When NaLa9Si6O26 (apatite) is measured, the unit cell is a = 9.69 Å, c = 7.18 Å.